NaAl8V10O38(H2O)30 (at 589 nm, vanalite, greatest principal value) was studied experimentally, and its refractive index equals 1.735.

As measured, Au (at 1000 nm, fcc) is found to have a refractive index of 0.179.

Na2Zr(PO4)(CO3)(OH)(H2O)2 (C2/m, at 589 nm, voggite, middle principal value) was studied experimentally, and its refractive index equals 1.594.

S (amorphous, at 589 nm, 298 K) was studied experimentally, and its refractive index equals 1.998.

BaAl2Si3O10(H2O)4 (at 535 nm, edingtonite, middle principal value) was studied experimentally, and its refractive index equals 1.5522.

As measured, KBr (at 10000 nm, 298 K) is found to have a refractive index of 1.53.

As measured, BaAl2Si6O16(H2O)5 (P21/m, at 589 nm, Ba analog of brewsterite, natural, New York, minor Sr, middle principal value) is found to have a refractive index of 1.517.

As measured, As2S3 (amorphous, at 4300 nm) is found to have a refractive index of 2.35.

As measured, NH4I (Fm-3m, at 589 nm, rock-salt (B1)) is found to have a refractive index of 1.7007.

As measured, Mg6Al2(CO3)(OH)16(H2O)4 (P63/mmc, at 589 nm, manasseite, in the basal plane) is found to have a refractive index of 1.524.

As measured, NaCl (at 3000 nm, halite) is found to have a refractive index of 1.52.

As measured, CaF2 (at 589 nm, fluorite) is found to have a refractive index of 1.43.

PbTe (Fm-3m, at 1000 nm, B1) was studied experimentally, and its refractive index equals 3.8.

Pb4Cu4Cl8(OH)8(H2O) (at 589 nm, cumengite, in the basal plane) was studied experimentally, and its refractive index equals 2.026.

Au (film, at 640 nm, very thin film, about 12.6 nm thick) was studied experimentally, and its refractive index equals 0.39.

As measured, Ag3AsS3 (proustite, mean of principal indices) is found to have a refractive index of 2.89.

Mg3Si4O10(OH)2 (at 589 nm, talc, single value for biaxial mineral) was studied experimentally, and its refractive index equals 1.59.

Al2O3 (amorphous, film) was studied experimentally, and its refractive index equals 1.6.

KAl(SiO3)2 (at 589 nm) was studied experimentally, and its refractive index equals 1.508.

As measured, GaAs (at THz frequencies, about 1-2 THz) is found to have a refractive index of 3.6.

SiC (P63mc, 6H) was studied experimentally, and its refractive index equals 2.67.

NH4HF2 (at 589 nm, orthorhombic, F5_8, middle principal value) was studied experimentally, and its refractive index equals 1.385.

As measured, ZnSe (mid-IR window material, rounded value) is found to have a refractive index of 2.4.

Li2SO4(H2O) (at 587.6 nm, greatest principal value, 298 K) was studied experimentally, and its refractive index equals 1.4866.

CuGaSe2 (I-42d, at 2000 nm, chalcopyrite, along c) was studied experimentally, and its refractive index equals 2.751.

Al0.75Ga0.25As (film, at 1550 nm) was studied experimentally, and its refractive index equals 3.027.

As measured, ZnSO4(H2O)7 (at 486 nm, orthorhombic, greatest principal value) is found to have a refractive index of 1.4897.

Na3VO4(H2O)10 (at 589 nm, in the basal plane, 298 K) was studied experimentally, and its refractive index equals 1.5398.

CuAl4(SO4)(OH)12(H2O)3 (P21, at 589 nm, chalcoalumite, middle principal value) was studied experimentally, and its refractive index equals 1.525.

KAlSiO4 (at 589 nm, synthetic, orthorhombic, greatest principal value) was studied experimentally, and its refractive index equals 1.537.

Na2Si2O5 (at 589 nm, natrosilite, least principal value) was studied experimentally, and its refractive index equals 1.507.

As measured, CaSO4(H2O)0.5 (at 589 nm, α-hemihydrate, middle principal value) is found to have a refractive index of 1.5595.